Values from experiment

compound	density (experimental) [g/cm³]
PuC (fcc)	13.6
YBe13	2.55
Ag3Al (Mn type (cP20))	8.7
Li2SiF6 (hexagonal)	2.8
SiO2 (powder, sand, true density without voids)	2.6
Li2TeO4 (P4122, tetragonal, distorted inverse spinel)	4.48
Fe3O4 (Fd-3m, magnetite, 298 K)	5.08
W5Si3 (298 K)	14.4